Laboratory data

In the laboratory, Sr2Nb2O7 shows a unit cell of a = 26.647 Å, b = 7.936 Å, c = 5.705 Å.
In the laboratory, NaYSiO4 shows a unit cell of a = 10.81 Å, c = 8.82 Å.